- Gd0.834Dy0.166: Curie temperature (lab-measured) 269 K
- Sc3In: Curie temperature (lab-measured) 7.5 K
- Ba2Zn2Fe12O22 (approximate): Curie temperature (lab-measured) 400 K
- CrTe (2D thin layers): Curie temperature (lab-measured) 350 K
- Cr2Ge2Te6: Curie temperature (lab-measured) 61 K
- Fe0.5Cu0.5Cr2S4: Curie temperature (lab-measured) 360 K
- CuCr2S4 (powder, approximate): Curie temperature (lab-measured) 360 K
- Ni75.5Al24.5: Curie temperature (lab-measured) 58.1 K
- Nd0.5Ca0.4Sr0.1MnO3 (Pnma, orthorhombic perovskite, at 0.05 T): Curie temperature (lab-measured) 150 K
- SrRuO3 (orthorhombic perovskite): Curie temperature (lab-measured) 160 K
- Fe (α, bcc): Curie temperature (lab-measured) 1042 K
- Co0.8Fe2O3.3F0.7 (Fd-3m, spinel): Curie temperature (lab-measured) 773 K